Task: give the experimental result for Ni0.792Fe0.208 (80 wt% Ni, along [100]).
Answer: saturation magnetostriction 9 10⁻⁶

Q: What saturation magnetostriction has been measured for Fe0.71Ni0.29 (polycrystal)?
A: 10 10⁻⁶.

Task: give the experimental result for Co0.8Fe2.1O4 (along [100], 298 K).
Answer: saturation magnetostriction -515 10⁻⁶

Q: What saturation magnetostriction has been measured for TbMn2 (Fd-3m, cubic Laves, along [111], 0 K)?
A: -3000 10⁻⁶.

Task: give the experimental result for Mn1.05Fe1.95O4 (along [100], 293 K).
Answer: saturation magnetostriction -28 10⁻⁶

Task: give the experimental result for Y3Fe5O12 (parallel to applied field).
Answer: saturation magnetostriction -2 10⁻⁶

Q: What saturation magnetostriction has been measured for Mn0.75Fe2.25O4 (Fd-3m, spinel, along [100], 293 K)?
A: -8 10⁻⁶.

Task: give the experimental result for Fe2O3 (hematite, along c, 298 K).
Answer: saturation magnetostriction 1.3 10⁻⁶

Q: What saturation magnetostriction has been measured for Lu3Fe5O12 (Ia-3d, garnet, along [100], 298 K)?
A: -1.4 10⁻⁶.

Q: What saturation magnetostriction has been measured for Fe2O3 (powder, γ, inverse spinel on a tetragonal superlattice)?
A: -5 10⁻⁶.

Task: give the experimental result for Y3Fe4.8Ga0.2O12 (along [100], 300 K).
Answer: saturation magnetostriction -1.15 10⁻⁶

Task: give the experimental result for Ti0.18Fe2.82O4 (spinel, along [100], 80 K).
Answer: saturation magnetostriction 142 10⁻⁶